CuAlGaO4 is a semiconductor whose band gap is 1.87 eV. How wide is the band gap in copper aluminium diselenide? It's 2.67 eV.